Experimental results

| formula | ionisation energy [eV], lab-measured |
|---|---|
| SnS2 | 6.54 |
| TiO2 (P42/mnm, film, rutile, undoped, chemical bath film annealed at 500 C, surface not cleaned in vacuum) | 7.42 |
| Si ((100) face) | 5.11 |
| NaCl | 8.54 |
| CuI (photoemission threshold) | 6 |
| Ge ((111) face, photoelectric threshold, freshly vacuum-cleaved, p-type) | 4.8 |
| KI | 7.3 |
| CdTe | 5.72 |